Laboratory data

## Ni (99% purity, 100 K)
Lab-measured results
thermal conductivity: 78 W/(m K)

## NaCl (Fm-3m, 300 K)
Lab-measured results
thermal conductivity: 6.5 W/(m K)

## SiC (ceramic, α, sintered with C and B additives, 98.1% dense, 1773.15 K)
Lab-measured results
thermal conductivity: 26 W/(m K)

## Ti2AlN (lattice part, sample b, lower residual resistivity ratio, 298 K)
Lab-measured results
thermal conductivity: 11 W/(m K)

## Al (273 K)
Lab-measured results
thermal conductivity: 226 W/(m K)

## In2Te3 (β, 300 K)
Lab-measured results
thermal conductivity: 0.695 W/(m K)

## Al2O3 (ceramic, sintered, 0% porosity, 2000 K)
Lab-measured results
thermal conductivity: 7 W/(m K)

## ZrC (face-centred cubic)
Lab-measured results
thermal conductivity: 21 W/(m K)

## Bi (purest, 273 K)
Lab-measured results
thermal conductivity: 8.4 W/(m K)

## SrMoO4 (tetragonal, along c, 300 K)
Lab-measured results
thermal conductivity: 4.2 W/(m K)

## Sn24P19.3Br2I6 (Pm-3n, type I clathrate, 300 K)
Lab-measured results
thermal conductivity: 0.5 W/(m K)

## Sm (from fitted correlation, 600 K)
Lab-measured results
thermal conductivity: 14.058 W/(m K)

## KBr (Fm-3m, 500 K)
Lab-measured results
thermal conductivity: 2.4 W/(m K)

## Cu (polycrystal, oxygen-free copper, 99.9%, 293 K)
Lab-measured results
thermal conductivity: 391 W/(m K)

## Al2O3
Lab-measured results
thermal conductivity: 29 W/(m K)

## Bi2Te3 (film, across film plane, 200 nm thick film, 150 nm grains, along c, 298 K)
Lab-measured results
thermal conductivity: 0.6 W/(m K)